Reported measurements

- Au2P3 (298 K): standard entropy (measured) 36 cal/(mol K)